Laboratory data

Task: give the experimental result for NdPt4Ge12 (Im-3, filled skutterudite).
Answer: unit cell a = 8.602 Å